Reported measurements

formula, source, Young's modulus [GPa]
"Si3N4 (P63, polycrystal, β)", experimental, 310